Reported measurements

## PbAs2S4 (sartorite)
Lab-measured results
Vickers hardness: 196 kgf/mm²

## Mo (300 K)
Lab-measured results
Vickers hardness: 160 kgf/mm²

## CrMnFeCoNi (polycrystal, hot-rolled base metal before friction stir welding)
Lab-measured results
Vickers hardness: 144 kgf/mm²

## FeB (orthorhombic)
Lab-measured results
Vickers hardness: 1900 kgf/mm²

## NH4H2PO4 (I-42d, KDP structure, along a)
Lab-measured results
Vickers hardness: 89 kgf/mm²

## Si3N4 (ceramic, 20 kg load, HIP-treated bearing-grade ceramic with grain-boundary phase)
Lab-measured results
Vickers hardness: 1500 kgf/mm²

## TiN (HV0.05)
Lab-measured results
Vickers hardness: 2300 kgf/mm²

## Mo
Lab-measured results
Vickers hardness: 150 kgf/mm²

## Ag (polycrystal, wrought, annealed)
Lab-measured results
Vickers hardness: 25 kgf/mm²

## SiC (ceramic)
Lab-measured results
Vickers hardness: 2300 kgf/mm²

## CuS (covellite, natural mineral, 100 g load)
Lab-measured results
Vickers hardness: 72 kgf/mm²

## Rh (Fm-3m, fcc (A1), annealed)
Lab-measured results
Vickers hardness: 100 kgf/mm²